Values from experiment

By experiment, one obtains for CdS (vacuum-cleaved surface, with Pt, 298 K) a Schottky barrier for electrons of 0.85 eV.
Measurements on SiC (P63mc, (000-1) face, 6H, n-type, C face, with Ni, 300 K) yield a Schottky barrier for electrons of 1.76 eV.
Measurements on SiC (P63mc, 4H, mean barrier, annealed at 500 C, with W, 303 to 448 K) yield a Schottky barrier for electrons of 1.28 eV.
Measurements on GaAs ((110) face, n-type, metal deposited as atoms, Fermi level below CBM, with Ti, 298 K) yield a Schottky barrier for electrons of 0.73 eV.
By experiment, one obtains for Si ((111) face, n-type, cleaved surface, with Al) a Schottky barrier for electrons of 0.76 eV.
By experiment, one obtains for Si ((100) face, n-type, unpassivated surface, with Al) a Schottky barrier for electrons of 0.72 eV.
Measurements on GaAs ((100) face, 5e+16 carriers per cm³, n-type, from interface band bending, with W) yield a Schottky barrier for electrons of 0.9 eV.
Measurements on GaN (n-type, chemically cleaned, air-exposed, with Pd) yield a Schottky barrier for electrons of 0.94 eV.
Measurements on Si (n-type, approximate, with Mo) yield a Schottky barrier for electrons of 0.67 eV.
By experiment, one obtains for Si (n-type, approximate, PtSi formed at interface by annealing at 300 C or above, with PtSi, 298 K) a Schottky barrier for electrons of 0.85 eV.
By experiment, one obtains for Si (n-type by convention, with ZrSi2) a Schottky barrier for electrons of 0.55 eV.
Measurements on SiC (P63mc, (0001) face, 6H, n-type, Si face, with Pd, 300 K) yield a Schottky barrier for electrons of 1.26 eV.